The energy gap of Ru2Y is 0 eV, as it is metallic. Ru2Ge3 (high-temperature) possesses an energy gap of 0.34 eV. RuSe2 ($E_g$ = 0.9 eV) is a semiconductor. RuTe2 is a narrow-gap material whose energy gap is about 0.25 eV.